CeC2 is a metallic conductor, and has no forbidden gap. What is the forbidden gap of Ti2SC? It has none, as it is a metal. Mo3Al2C is a metal ($E_g$ = 0 eV). V6C5 has no forbidden gap: it is a metal.